Experimental results

According to lab measurements, VBr3 (hexagonal, 298 K) has a formation enthalpy of -446 kJ/mol.
In the laboratory, La3Pb4 shows a formation enthalpy of -448.1 kJ/mol.
In the laboratory, CdCO3 (rhombohedral, 298 K) shows a formation enthalpy of -751 kJ/mol.
According to lab measurements, ZrH2 (298 K) has a formation enthalpy of -163 kJ/mol.
In the laboratory, VCl3 (298 K) shows a formation enthalpy of -573 kJ/mol.
According to lab measurements, ZnS (F-43m, sphalerite, 298 K) has a formation enthalpy of -202.9 kJ/mol.
In the laboratory, KMg3AlSi3O10F2 (fluorphlogopite, disordered, 298.15 K) shows a formation enthalpy of -6355.5 kJ/mol.
In the laboratory, TaFe2 (hexagonal, 298 K) shows a formation enthalpy of -57.7 kJ/mol.
In the laboratory, H2S2O7 (298 K) shows a formation enthalpy of -1273.6 kJ/mol.
In the laboratory, PbO2 (Pbcn, α (columbite type)) shows a formation enthalpy of -265.95 kJ/mol.
In the laboratory, Mg2SiO4 (ringwoodite, 298 K) shows a formation enthalpy of -2127 kJ/mol.
According to lab measurements, KNO3 (298 K) has a formation enthalpy of -492.5 kJ/mol.